{"formula": "Ni (Fm-3m)", "source": "measured", "density [g/cm³]": 8.9657}
{"formula": "ZnO (powder, white pigment, printed as relative density)", "source": "measured", "density [g/cm³]": 5.6}
{"formula": "SiO2 (α-cristobalite)", "source": "measured", "density [g/cm³]": 2.33}
{"formula": "KCl0.832Br0.168 (Fm-3m, rock salt, X-ray density, 298 K)", "source": "measured", "density [g/cm³]": 2.129}
{"formula": "TiC (film, specific gravity)", "source": "measured", "density [g/cm³]": 4.9}
{"formula": "SiO2 (amorphous, vitreous, 100% silica glass, code 7940)", "source": "measured", "density [g/cm³]": 2.2}
{"formula": "Gd2O2S (Tb-doped)", "source": "measured", "density [g/cm³]": 7.3}
{"formula": "KMgCl3(H2O)6 (Pnna, carnallite, X-ray density from cell)", "source": "measured", "density [g/cm³]": 1.598}
{"formula": "B (amorphous, 288 to 293 K)", "source": "measured", "density [g/cm³]": 2.34}
{"formula": "Cu11GeAsFe4S16 (renierite, tetragonal, calculated from X-ray cell)", "source": "measured", "density [g/cm³]": 4.5}
{"formula": "Al2SiO5 (Pnma, sillimanite, specific gravity, natural gem material)", "source": "measured", "density [g/cm³]": 3.25}
{"formula": "CsNO3 (hexagonal)", "source": "measured", "density [g/cm³]": 3.69}
{"formula": "SiC (polycrystal, sublimed, coarse-grained, under 0.1% porosity)", "source": "measured", "density [g/cm³]": 3.186}
{"formula": "Ni2Si (Pnma, 300 K)", "source": "measured", "density [g/cm³]": 7.4}
{"formula": "Sb (specific gravity, 293 K)", "source": "measured", "density [g/cm³]": 6.62}
{"formula": "MgAl2(PO4)2(OH)2 (P21/c, lazulite, specific gravity)", "source": "measured", "density [g/cm³]": 3.12}